For zinc silicate, the band gap is 5.4 eV.

Take the band gap of Ca2Ge7O16 to be about 5.5 eV.